Values from experiment

- FeCO3 (at 8000 nm, siderite): reflectance (measured) 12 %
- Pb3Bi2S6 (at 700 nm, xilingolite, R1, lower of two polarised values): reflectance (measured) 37.5 %
- Pb6Sn2FeSb2S14 (at 486 nm, potosiite, R2, maximum of bireflectance): reflectance (measured) 36.9 %
- C (at 589 nm, graphite, minimum of anisotropic reflectance): reflectance (measured) 5 %
- Ta (at 2000 nm, polished, near-normal incidence): reflectance (measured) 90.5 %
- AgPb4Sb4S10 (at 640 nm, zoubekite, R2, anisotropic section): reflectance (measured) 40.9 %
- Cu31S16 (P21/c, at 640 nm, djurleite, R2, higher of two polarisation values): reflectance (measured) 27.1 %